| compound | static permittivity, lab-measured |
|---|---|
| BaTi5O11 (ceramic, microwave frequency) | 42 |